Measured properties

composition	refractive index (experimental)
Sb2S3 (Pnma, at 589 nm, stibnite, larger of two measured principal indices)	5.17